How wide is the band gap in RbGaGeS4? It's around 3.26 eV.

FePS possesses a band gap of around 0.25 eV.